Measurements on Si (cubic, indirect, 293 K) yield a band gap of 1.12 eV. By experiment, one obtains for Sm2O3 a band gap of 4.4 eV. Measurements on BaSi2 (film, indirect, absorption edge less assumed 25 meV phonon energy, optical transmission) yield a band gap of 1.32 eV. Measurements on SnO2 yield a band gap of 3.5 eV. By experiment, one obtains for Si (Fd-3m, diamond, indirect, 0 K) a band gap of 1.17 eV. Measurements on ZnS (β (cubic), direct) yield a band gap of 3.6 eV. Measurements on InAs (F-43m, zincblende, direct, Gamma point, 0 K) yield a band gap of 0.42 eV. By experiment, one obtains for Cd0.07Zn0.93O (film, 298 K) a band gap of 3.0 eV.